Values from experiment

| composition | superconducting temperature [K], experimental |
|---|---|
| GdFeAsO0.9H0.1 (P4/nmm, ZrCuSiAs type) | 54 |
| Hf0.96Rh0.04 | 1.51 |
| FeB4 | 2.9 |
| YB6 (cubic hexaboride, onset) | 8.4 |
| N0.9Nb0.85Zr0.15 | 13.8 |
| In (film) | 3.7 |
| TlSr1.3Nd0.7CaCu2O7 | 81 |
| YRh4B4 (CeCo4B4 type) | 11.9 |
| Nb3Ge (Pm-3n, Cr3Si type, 22.1 at.% Ge, hydrogen removed by vacuum anneal at 1200 C) | 5.3 |
| CuY (Pm-3m, B2 (CsCl type)) | 0.33 |
| PdTe1.02 | 2.56 |
| Ti0.5Nb0.2Ta0.3 (bcc, quenched alloy, approximate value) | 8.9 |
| (Mo0.2Ru0.8)80P20 (amorphous, metallic glass) | 3.43 |
| FeTe0.60Se0.40 | 14.5 |
| GaLa3 (Pm-3m, AuCu3 type) | 5.84 |
| OsReY | 2 |
| Ti0.492Ta0.508 (polycrystal, β, homogenized and cold-worked) | 8.81 |
| V0.5Ti0.5 (Im-3m, β (bcc)) | 7.8 |
| Nb3Sn0.2Ga0.8 (Pm-3n, Cr3Si type) | 13.1 |
| V3Ge (zero-disorder value) | 5.8 |
| Dy2Ba4Cu7O15 (Cmmm) | 60 |
| LaFe0.96Ni0.04AsO (1111-type) | 6 |
| Nb0.6Pd0.4 (P42/mnm, σ) | 1.6 |
| La1.95Ba0.05CuO4 | 6 |